{"formula": "BaZrF6 (β (high-temperature), shorter Zr-F(B) bonds of ZrF8 dodecahedron, for Zr-F)", "source": "experimental", "bond length [Å]": 2.01}
{"formula": "Co(NH3)6ZnCl4Cl (Pnma, shortest Co-N distance, for Co-N)", "source": "experimental", "bond length [Å]": 1.953}
{"formula": "Sr1.96Eu0.04IrO4 (I41/acd, powder, tetragonal, in-plane Ir-O1, for Ir-O)", "source": "experimental", "bond length [Å]": 1.973}
{"formula": "K2As2F8O2 (for As-F)", "source": "experimental", "bond length [Å]": 1.74}
{"formula": "Ba2BiDyO6 (Fm-3m, ordered perovskite, for Bi-O)", "source": "experimental", "bond length [Å]": 2.09}
{"formula": "Ni4.6Si2B (I4/mcm, W5Si3 type, for B-B)", "source": "experimental", "bond length [Å]": 2.15}
{"formula": "InSb (for In-Sb)", "source": "experimental", "bond length [Å]": 2.82}
{"formula": "Ba3Si4Ta6O26 (shortest Ba-O, Ba-O(4), for Ba-O)", "source": "experimental", "bond length [Å]": 2.84}
{"formula": "ZrO2 (monoclinic, bond Ib of ZrO7 polyhedron, for Zr-O)", "source": "experimental", "bond length [Å]": 2.163}
{"formula": "LiNbO3 (R3c, LiNbO3 type, for Nb-O)", "source": "experimental", "bond length [Å]": 1.876}
{"formula": "BAs (F-43m, zincblende, from lattice constant, for B-As, 298 K)", "source": "experimental", "bond length [Å]": 2.068}
{"formula": "U3Si2 (P4/mbm, U3Si2 type, U(2)-Si, shortest U-Si, for U-Si)", "source": "experimental", "bond length [Å]": 2.92}
{"formula": "Ni12P5 (I4/m, for Ni-Ni)", "source": "experimental", "bond length [Å]": 2.45}
{"formula": "SnO (P4/nmm, powder, tetragonal, PbO type, for Sn-O)", "source": "experimental", "bond length [Å]": 2.22}
{"formula": "MgO (for Mg-O, 293 K)", "source": "experimental", "bond length [Å]": 2.1056}
{"formula": "CoF2 (rutile type, the other two bonds of the octahedron, for Co-F)", "source": "experimental", "bond length [Å]": 2.015}
{"formula": "Pm (P63/mmc, α-La type, mean of in-plane and out-of-plane neighbour distances, for Pm-Pm)", "source": "experimental", "bond length [Å]": 3.62}
{"formula": "FeF2 (P42/mnm, rutile, two axial bonds of octahedron, for Fe-F)", "source": "experimental", "bond length [Å]": 1.998}
{"formula": "Al (fcc, for Al-Al, 298 K)", "source": "experimental", "bond length [Å]": 2.86}
{"formula": "Mo2As3 (mC20, Mo(1)-Mo(1) in zigzag chains, for Mo-Mo)", "source": "experimental", "bond length [Å]": 2.94}
{"formula": "ZnS (P63mc, wurtzite, for Zn-S)", "source": "experimental", "bond length [Å]": 2.339}
{"formula": "HgSO4 (shortest Hg-O bond, for Hg-O)", "source": "experimental", "bond length [Å]": 2.221}
{"formula": "K2Se (Fm-3m, fluorite structure, for K-Se)", "source": "experimental", "bond length [Å]": 3.32}
{"formula": "AsF5 (intramolecular bond in molecular crystal, for As-F)", "source": "experimental", "bond length [Å]": 1.688}